Experimental results

composition & method & elastic constant C33 [GPa] \\
\hline
C (graphite) & experiment & 39 \\
Hf (P63/mmc, hcp, contains 4.1 mass% Zr, 173 K) & experiment & 201 \\
Cd (P63/mmc, hcp) & experiment & 51 \\
Co2SiO4 (olivine, 298 K) & experiment & 234 \\